Laboratory data

## LiKSO4 (at 546 nm, effective rc, unclamped)
Experimental results
Pockels coefficient: 1.6 pm/V

## K3Li2Nb5O15 (r13, unclamped)
Experimental results
Pockels coefficient: 9 pm/V

## Sr0.61Ba0.39Nb2O6 (at 514 nm, tungsten bronze, r13 (printed as r113), 298 K)
Experimental results
Pockels coefficient: 47 pm/V

## Sr0.75Ba0.25Nb2O6 (at 630 nm, effective coefficient r_c)
Experimental results
Pockels coefficient: 1090 pm/V

## Ca3(VO4)2 (R3c, II, trigonal, r32)
Experimental results
Pockels coefficient: -1 pm/V

## CuCl (at 633 nm, cubic -43m, r41, unclamped (low frequency))
Experimental results
Pockels coefficient: 3.6 pm/V

## ZnS (at 3390 nm, β, r41, clamped)
Experimental results
Pockels coefficient: -1.4 pm/V

## Bi12SiO20 (at 633 nm, r41, unclamped (low frequency))
Experimental results
Pockels coefficient: 5 pm/V

## CdS (at 1150 nm, r33, unclamped)
Experimental results
Pockels coefficient: 3.2 pm/V

## KNbO3 (at 632.8 nm, r131 (r51), clamped)
Experimental results
Pockels coefficient: 27.8 pm/V

## NH4H2PO4 (at 633 nm, r63, unclamped, absolute value)
Experimental results
Pockels coefficient: 8.6 pm/V

## LiNbO3 (at 630 nm, r22, low frequency)
Experimental results
Pockels coefficient: 6.8 pm/V